Experimental results

| formula | elastic constant C12 [GPa], experimental |
|---|---|
| SiC (4H, 298 K) | 108 |